Values from experiment

- PbTe (direct gap): temperature slope of the gap (lab-measured) 0.4 meV/K